## TbNiAl4 (upper of two antiferromagnetic transitions; zero field)
Lab-measured results
Néel temperature: 34 K

## Al0.4Cr1.6BeO4
Lab-measured results
Néel temperature: 20 K

## NaV2O4
Lab-measured results
Néel temperature: 145.2 K

## TbMnO3 (Pnma, orthorhombic Pbnm, onset of incommensurate sinusoidal spin-density-wave order)
Lab-measured results
Néel temperature: 41 K

## K0.85Fe1.54Se2
Lab-measured results
Néel temperature: 280 K

## Fe0.896O
Lab-measured results
Néel temperature: 203 K

## Rb2FeCl5(H2O) (orthorhombic)
Lab-measured results
Néel temperature: 10 K

## FeOOH (lepidocrocite (γ))
Lab-measured results
Néel temperature: 65 K

## Tb
Lab-measured results
Néel temperature: 230 K

## PrBa2Cu4O8 (orthorhombic Cu-2212C, approximate, antiferromagnetic-like transition, oxygen content 8-delta)
Lab-measured results
Néel temperature: 18 K

## Mn0.66V0.31O (Fm-3m, NaCl type)
Lab-measured results
Néel temperature: 170 K

## Er (P63/mmc, hcp)
Lab-measured results
Néel temperature: 85 K